Values from experiment

compound, source, size of the conduction band offset [meV]
In0.53Ga0.47As (with InP), experimental, 235